{"formula": "Pb5SeO8 (monoclinic)", "source": "lab-measured", "monoclinic angle β [°]": 90.2}
{"formula": "RbInSnSe4 (monoclinic)", "source": "lab-measured", "monoclinic angle β [°]": 96.297}
{"formula": "TiCl4 (SnBr4 type, monoclinic, 241 K)", "source": "lab-measured", "monoclinic angle β [°]": 102.6}
{"formula": "Zn(PO3)2 (polymorph with the short 4.96 A c axis)", "source": "lab-measured", "monoclinic angle β [°]": 108.49}
{"formula": "NaCeP2Se6 (NaCe[P2Se6] type, monoclinic)", "source": "lab-measured", "monoclinic angle β [°]": 111.27}
{"formula": "S3N2O2", "source": "lab-measured", "monoclinic angle β [°]": 97}
{"formula": "CePO4 (monazite)", "source": "lab-measured", "monoclinic angle β [°]": 103.6}
{"formula": "Ag2Te (hessite)", "source": "lab-measured", "monoclinic angle β [°]": 112.9}